Laboratory data

## HBO2 (α (cubic), congruent, under water vapour pressure)
Measured results
melting point: 236 °C

## AlTl(SO4)2(H2O)12
Measured results
melting point: 90 °C

## NbC
Measured results
melting point: 3520 °C

## PbTe (cubic)
Measured results
melting point: 922 °C

## MoC (η, hexagonal L'3)
Measured results
melting point: 2600 °C

## Na2CO3
Measured results
melting point: 849 °C

## GeO2 (β, hexagonal)
Measured results
melting point: 1116 °C

## XeF4 (solid, approximate)
Measured results
melting point: 114 °C

## HgSe
Measured results
melting point: 798 °C

## NaNO2
Measured results
melting point: 282 °C

## MgO (cubic)
Measured results
melting point: 2850 °C

## MoO3 (molybdite)
Measured results
melting point: 795 °C

## K4Ca(NO3)6 (incongruent)
Measured results
melting point: 174 °C

## TiO2 (P42/mnm, rutile)
Measured results
melting point: 1900 °C

## Al (commercial purity)
Measured results
melting point: 660 °C

## N2H5ClO4 (solid, anhydrous salt)
Measured results
melting point: 137 °C

## Si2OF6
Measured results
melting point: -47.8 °C

## Fe0.56Sb0.44 (P63/mmc, NiAs type, congruent, liquidus maximum, composition approximate)
Measured results
melting point: 1020 °C

## UO2 (Fm-3m, CaF2 type)
Measured results
melting point: 2820 °C

## BaF2 (Fm-3m, CaF2 type)
Measured results
melting point: 1368 °C

## B2Cl4
Measured results
melting point: -92.9 °C

## CrSi2 (hexagonal)
Measured results
melting point: 1500 °C

## ZnAl2O4
Measured results
melting point: 2100 °C

## Pr(NO3)3(H2O)6
Measured results
melting point: 60 °C